Os2Lu is a metallic conductor, and has no bandgap. LuMo6S8 has a bandgap of 0 eV. It is a metal. The bandgap of AgLu is 0 eV, as it is metallic. Lutetium dicarbide (LuC2) has a bandgap of 0 eV. It is a metal.